- K (298.15 K): heat capacity (lab-measured) 30 J/(mol K)